Reported measurements

According to lab measurements, NiAs (nickeline, specific gravity) has a density of 7.78 g/cm³.
According to lab measurements, NiSbS (ullmannite) has a density of 6.6 g/cm³.
According to lab measurements, Li4MnSn2Se7 (monoclinic, 100 K) has a density of 4.132 g/cm³.
According to lab measurements, Th(SO4)2 has a density of 4.22 g/cm³.
In the laboratory, ZnS (crystalline, same for blende and wurtzite) shows a density of 4.09 g/cm³.
According to lab measurements, Cs2SnP2Se6 (monoclinic, calculated from X-ray cell, 100 K) has a density of 4.277 g/cm³.
In the laboratory, BaTiSi3O9 (benitoite, from specific gravity) shows a density of 3.65 g/cm³.
According to lab measurements, TiO2 (rutile, mineral, listed as specific gravity) has a density of 4.2 g/cm³.
In the laboratory, ZrO2 (298 K) shows a density of 5.73 g/cm³.
According to lab measurements, Os (hcp, 298 K) has a density of 22.48 g/cm³.
According to lab measurements, Mn(NH3)6I2 (powder, 298 K) has a density of 2.087 g/cm³.
According to lab measurements, LiI (initial density of shock-compression sample) has a density of 4.01 g/cm³.
According to lab measurements, Mg(OH)2 (P-3m1, brucite, relative density of mineral) has a density of 2.39 g/cm³.
In the laboratory, ZrSi2 shows a density of 4.7 g/cm³.
According to lab measurements, NiAs (niccolite) has a density of 7.776 g/cm³.
According to lab measurements, (PNF2)3 (Pnma, orthorhombic) has a density of 2.24 g/cm³.
In the laboratory, NaIO3 (orthorhombic) shows a density of 4.244 g/cm³.
According to lab measurements, Rb2Si4O9 (amorphous) has a density of 2.862 g/cm³.
In the laboratory, Pt (printed as specific gravity, pure metal) shows a density of 21.5 g/cm³.
In the laboratory, Pt0.909Rh0.091 shows a density of 20.8 g/cm³.
In the laboratory, Ti3GeC2 (P63/mmc, theoretical density from lattice parameters) shows a density of 5.55 g/cm³.
In the laboratory, Hg(SCN)2 shows a density of 3.71 g/cm³.
In the laboratory, Ti (Im-3m, β, bcc, 1158 K) shows a density of 4.35 g/cm³.
In the laboratory, (NH4)2Ce(NO3)6 (P21/c, monoclinic) shows a density of 2.49 g/cm³.